Values from experiment

Experiment gives Cr (highest-purity specimen, 100 K) a thermal conductivity of 158 W/(m K).

Experiment gives Al2O3 (ceramic, density 3.8 g/cm3, approximate, 673 K) a thermal conductivity of 13 W/(m K).

Experiments find that Mn (under normal conditions) has a thermal conductivity of 7.82 W/(m K).

Experiments find that Nb (bcc) has a thermal conductivity of 54.5 W/(m K).

Experiments find that Co (400 K) has a thermal conductivity of 85.3 W/(m K).

Experiment gives SiC (ceramic, commercial sintered substrate) a thermal conductivity of 270 W/(m K).

Experiment gives KF (293 K) a thermal conductivity of 7.1 W/(m K).

Experiments find that Ag (373 K) has a thermal conductivity of 426.1 W/(m K).